- Ti2S (incongruent (peritectic)): melting point (experimental) 1410 °C